The band gap of scandium diboride is 0 eV, as it is metallic.

Consider scandium sesquiselenide (Sc₂Se₃), which has a band gap of 2.13 eV.